Experimental results

composition	unit cell (measured)
Al3Si3N5O3 (β)	c = 2.995 Å
TlMnF3 (cubic, 60 K)	a = 4.238 Å